Values from experiment

According to lab measurements, NH4BeBP2O8(H2O)0.33 (cubic) has a unit cell of a = 12.464 Å.
In the laboratory, LaFeO3 shows a unit cell of a = 5.556 Å, b = 5.565 Å, c = 7.862 Å.